compound, source, size of the valence band offset [eV]
CdTe (with InSb), lab-measured, 0.87
"In0.08Ga0.92As (film, strained GaInAs layer on GaAs, with GaAs, In0.08Ga0.92As's edge is higher)", lab-measured, 0.078